Laboratory data

By experiment, one obtains for Si (with Au, 300 K) a Schottky barrier for holes of 0.34 eV.

Measurements on GaN (film, Ni/Au contact annealed in O2 at 550 C, Mg-doped p-GaN on AlGaN heterostructure, flat sapphire substrate, higher edge dislocation density, with Ni) yield a Schottky barrier for holes of 0.57 eV.

By experiment, one obtains for Si (p-type, with Ti) a Schottky barrier for holes of 0.61 eV.

Measurements on AlAs (with Au) yield a Schottky barrier for holes of 0.96 eV.

By experiment, one obtains for BN (chemically prepared surface, with Au, 300 K) a Schottky barrier for holes of 3.1 eV.

By experiment, one obtains for InAs (p-type, with Au) a Schottky barrier for holes of 0.47 eV.

By experiment, one obtains for GaAs (p-type, chemically etched, unannealed, hydrogenated in 0.5 atm H2, with Pd, 298 K) a Schottky barrier for holes of 0.7 eV.

Measurements on Si (p-type, 1e14 cm-3 doping, evaporated metal, with Cu) yield a Schottky barrier for holes of 0.72 eV.

Measurements on GaAs ((110) face, p-type, atomically clean surface, with Al, 300 K) yield a Schottky barrier for holes of 0.63 eV.

By experiment, one obtains for CdTe (film, back contact of CdTe solar cell, highest value found, with Mo) a Schottky barrier for holes of 0.51 eV.

Measurements on Si (p-type, lowest published value, with PtGeSi) yield a Schottky barrier for holes of 0.05 eV.

Measurements on GaAs ((110) face, in situ cleaved, p-type, with Al) yield a Schottky barrier for holes of 0.62 eV.

Measurements on Si (p-type Si, with TaSi2) yield a Schottky barrier for holes of 0.71 eV.

By experiment, one obtains for InP (p-type, with Pt) a Schottky barrier for holes of 0.74 eV.

By experiment, one obtains for CuInSe2 (effective barrier height, with Al) a Schottky barrier for holes of 0.48 eV.

Measurements on GaAs ((100) face, p-type, with Au) yield a Schottky barrier for holes of 0.5 eV.

By experiment, one obtains for InP ((100) face, p-type, in air, with Ru) a Schottky barrier for holes of 0.57 eV.

Measurements on Si (p-type, with Al) yield a Schottky barrier for holes of 0.48 eV.

Measurements on Si ((111) face, p-type, epitaxial type A, 7-fold interface, with NiSi2) yield a Schottky barrier for holes of 0.47 eV.

By experiment, one obtains for GaAs ((110) face, p-type, atomically clean surface, with Au, 77 K) a Schottky barrier for holes of 0.46 eV.

By experiment, one obtains for SiC ((0001) face, 6H, p-type, not corrected for image-force lowering, with Cu) a Schottky barrier for holes of 1.6 eV.

By experiment, one obtains for C (Fd-3m, (001) face, diamond, vacuum annealed up to 1200 C, with Au) a Schottky barrier for holes of 0.57 eV.

Measurements on Si ((111) face, single-crystalline epitaxial silicide, with ErSi2) yield a Schottky barrier for holes of 0.74 eV.

By experiment, one obtains for GaAs (with Au, 300 K) a Schottky barrier for holes of 0.42 eV.